Laboratory data

Measurements on SiO2 (quartz, 298 K) yield a heat capacity of 45.9 J/(mol K).
By experiment, one obtains for Mg2SiO4 (powder, β, 300 K) a heat capacity of 114.14 J/(mol K).
By experiment, one obtains for Ag (fcc, 298 K) a heat capacity of 25.35 J/(mol K).
By experiment, one obtains for Au (at 273 or 293 K) a heat capacity of 25.6 J/(mol K).
Measurements on KAlSi3O8 (orthoclase) yield a heat capacity of 218.5 J/(mol K).
By experiment, one obtains for Ca3Al2O6 (powder, 298 K) a heat capacity of 202 J/(mol K).
By experiment, one obtains for CuCl (298 K) a heat capacity of 52.5 J/(mol K).
By experiment, one obtains for Ba (300 K) a heat capacity of 26.5 J/(mol K).
Measurements on Sb (normal conditions) yield a heat capacity of 25.5 J/(mol K).
Measurements on PbO yield a heat capacity of 44.6 J/(mol K).
Measurements on SbI3 yield a heat capacity of 97.5 J/(mol K).
Measurements on MgTi2O5 (298 K) yield a heat capacity of 146.65 J/(mol K).
Measurements on Be (293 K) yield a heat capacity of 16.99 J/(mol K).
Measurements on Pt (mean over 32-212 F, 273 to 373 K) yield a heat capacity of 26.1 J/(mol K).
By experiment, one obtains for As2O3 (273 K) a heat capacity of 90.29 J/(mol K).
Measurements on H2O (P63/mmc, ice Ih) yield a heat capacity of 37.7 J/(mol K).
By experiment, one obtains for H2O (ice, 273 K) a heat capacity of 36 J/(mol K).
By experiment, one obtains for BaCO3 (SOL-A, 298.15 K) a heat capacity of 85.353 J/(mol K).
By experiment, one obtains for Er (P63/mmc, hcp) a heat capacity of 28.09 J/(mol K).
By experiment, one obtains for Ag (mean specific heat) a heat capacity of 25.2 J/(mol K).
By experiment, one obtains for Rh (Fm-3m, fcc, 298.15 K) a heat capacity of 24.98 J/(mol K).
Measurements on Pr (hexagonal, 293 K) yield a heat capacity of 26.5 J/(mol K).
By experiment, one obtains for DyCl3 (298.15 K) a heat capacity of 97.1 J/(mol K).
Measurements on GaAs (298 K) yield a heat capacity of 46 J/(mol K).
By experiment, one obtains for Y a heat capacity of 26.6 J/(mol K).
Measurements on Be2SiO4 (298 K) yield a heat capacity of 93.5 J/(mol K).
By experiment, one obtains for SnSe2 (298.15 K) a heat capacity of 76.7 J/(mol K).
Measurements on Na2S2O3(H2O)5 yield a heat capacity of 363 J/(mol K).
Measurements on Co (298 K) yield a heat capacity of 24.79 J/(mol K).
By experiment, one obtains for Fe (293 K) a heat capacity of 24.5 J/(mol K).
By experiment, one obtains for Al6Si2O13 (mullite) a heat capacity of 328 J/(mol K).
Measurements on U (depleted uranium) yield a heat capacity of 30 J/(mol K).